Laboratory data

formula & method & resistivity [μΩ cm] \\
\hline
HoRh1.2Sn3.9 (phase II or III, not distinguished, 300 K) & experiment & 310 \\
Eu (298 K) & experiment & 90 \\